CsF (303 to 348 K) was studied experimentally, and its volume thermal expansion coefficient equals 95 10⁻⁶/K. As measured, CuBr (F-43m, zincblende, 300 K) is found to have a volume thermal expansion coefficient of 41.46 10⁻⁶/K. As measured, Zn (solid at melting point) is found to have a volume thermal expansion coefficient of 113 10⁻⁶/K. CaSiO3 (pseudowollastonite, 673 K) was studied experimentally, and its volume thermal expansion coefficient equals 32 10⁻⁶/K. As measured, LiBr (mean over range, 194 to 273 K) is found to have a volume thermal expansion coefficient of 140 10⁻⁶/K. C (diamond, 298 K) was studied experimentally, and its volume thermal expansion coefficient equals 2.4 10⁻⁶/K. Pb (fcc) was studied experimentally, and its volume thermal expansion coefficient equals 86.4 10⁻⁶/K. K2SO4 (293 K) was studied experimentally, and its volume thermal expansion coefficient equals 126 10⁻⁶/K.